Experimental results

Researchers measured Pr2SiS5 (monoclinic) and found that its monoclinic angle β is 101.62 °.

When K2Th(MoO4)3 (monoclinically distorted scheelite, alternative cell with a 16.960 A) is measured, the monoclinic angle β is 92 °.

Researchers measured Fe6(PO4)(OH)11(H2O) (gladiusite) and found that its monoclinic angle β is 90 °.

When Al2PO4(OH)3 (augelite) is measured, the monoclinic angle β is 112 °.

When SmPO4 (monazite) is measured, the monoclinic angle β is 103.86 °.

When KAl(SO4)2(H2O)11 (kalinite) is measured, the monoclinic angle β is 98.79 °.

Researchers measured CaMnMg2Al2(PO4)4(OH)2(H2O)8 (whiteite-(CaMnMg)) and found that its monoclinic angle β is 112.59 °.

When La0.95Tb0.05NbO4 (powder, monoclinic) is measured, the monoclinic angle β is 94.091 °.